Experimental results

compound, source, unit cell
"Ni4Al(OH)8OOH (double-layer, similar to C19)", experimental, "a = 3.05 Å, c = 23.4 Å"
"ThRhSn (P-62m, Fe2P type)", experimental, "a = 7.515 Å, c = 4.088 Å"